As measured, CdS (P63mc, wurtzite) is found to have an electron mobility of 340 cm²/(V s).